Values from experiment

As measured, Sn (Sn precipitates in CeRuSn3.15 sample) is found to have a superconducting temperature of 3.7 K. As measured, SiZr3 (Ti3P type) is found to have a superconducting temperature of 0.5 K. As measured, YBaSrCu3O7.06 (orthorhombic) is found to have a superconducting temperature of 81 K. As measured, C (film, diamond, offset, heavily boron-doped, 7.3e20 cm-3, polycrystalline thick film) is found to have a superconducting temperature of 8.3 K. As measured, La3Se4 (I-43d, Th3P4 type, stoichiometric composition) is found to have a superconducting temperature of 8.6 K. SN (linear polymer (SN)x) was studied experimentally, and its superconducting temperature equals 0.33 K. HgBa2CuO4 (Hg1201, approximate value) was studied experimentally, and its superconducting temperature equals 97 K. Bi2Sr2CaCu2O8 (polycrystal, multi-crystal sample) was studied experimentally, and its superconducting temperature equals 85 K. YBa2Cu3O7 (zero resistance, oxygen-annealed core of silica-clad fibre, approximate) was studied experimentally, and its superconducting temperature equals 93 K. TlBa2CaCu2O7 was studied experimentally, and its superconducting temperature equals 103 K. Nb3Si (Pm-3m, Cu3Au type, structure probably stabilized by interstitial impurities) was studied experimentally, and its superconducting temperature equals 1.5 K. AlZr3 (Pm-3m, L1_2) was studied experimentally, and its superconducting temperature equals 0.73 K. As measured, Be22Mo (complex cubic) is found to have a superconducting temperature of 2.25 K. Tl2Ba2Ca2Cu3O10 (Tl-2223, approximate) was studied experimentally, and its superconducting temperature equals 124 K. Zn (film, 10000 A thick film) was studied experimentally, and its superconducting temperature equals 1.31 K. As measured, Nb (film, nominal value) is found to have a superconducting temperature of 9.2 K. As measured, Bi2Sr2CaCu2O8 (body-centered tetragonal) is found to have a superconducting temperature of 92 K. NbN0.11C0.87 (Fm-3m, B1 (NaCl), onset; analysed composition, O:Nb 0.008) was studied experimentally, and its superconducting temperature equals 12.8 K. La1.7Eu0.1Sr0.2CuO4 (onset, nominal oxygen content) was studied experimentally, and its superconducting temperature equals 33 K. As measured, FeSe0.974 (powder, approximate value) is found to have a superconducting temperature of 8 K. As measured, Pb4Pt (related to C16) is found to have a superconducting temperature of 2.8 K. As measured, SmFe0.95Co0.05AsO is found to have a superconducting temperature of 5.1 K. As measured, Li2Pd3B (P4332, cubic) is found to have a superconducting temperature of 7.5 K. As measured, RbK2C60 (fcc, diamagnetic onset) is found to have a superconducting temperature of 23 K. Eu3Ba5Cu8O18 (Pmm2, maximum Tc) was studied experimentally, and its superconducting temperature equals 66 K. As measured, SmBa2Cu3O7 (ceramic, oxygenated, quenched into liquid nitrogen, oxygen content nominal) is found to have a superconducting temperature of 92 K. Ti0.84Mo0.16 (zero field, homogenized 1 h at about 1500 C) was studied experimentally, and its superconducting temperature equals 4.246 K. MoGe0.7 was studied experimentally, and its superconducting temperature equals 1.2 K. La1.94Sr0.06CuO4 (polycrystal) was studied experimentally, and its superconducting temperature equals 11 K. PrV2Al20 (residual resistivity ratio about 18) was studied experimentally, and its superconducting temperature equals 0.039 K. Nb0.85Zr0.15 (arc-melted, annealed at 1000 C) was studied experimentally, and its superconducting temperature equals 10.8 K. DyBa2Cu3O7 (Pmmm, ceramic, orthorhombic YBa2Cu3O7 type, zero resistance) was studied experimentally, and its superconducting temperature equals 91 K.